Values from experiment

formula & method & resistivity [μΩ cm] \\
\hline
Cd (P63/mmc, hcp, 293 K) & experiment & 6.8 \\
Ag (after 10% elongation at room temperature, 293 K) & experiment & 1.59 \\
Cu (ccp, 293 K) & experiment & 1.68 \\
Ca (ideal, residual resistivity subtracted, 295 K) & experiment & 3.35 \\
Ce (β (hexagonal), 290 to 300 K) & experiment & 82.8 \\
Re (1373 K) & experiment & 80.5 \\
TiB2 (39 and 59 deg from growth axis, 298 K) & experiment & 6.6 \\
Pb (commercially pure metal, 293 K) & experiment & 20.6 \\
W0.970Re0.030 (W-3 wt% Re) & experiment & 9.14 \\
Sr & experiment & 13 \\
Cd (293 K) & experiment & 7.28 \\
Co (bulk) & experiment & 5.8 \\
Pt0.892Rh0.108 (293 K) & experiment & 17 \\
Nb (RRR 213, 150 K) & experiment & 6.82 \\
PtCo (ordered face-centred tetragonal, slowly cooled, 23 wt% Co, approximate value) & experiment & 27 \\
Ta2N (P63/mmc, hexagonal) & experiment & 263 \\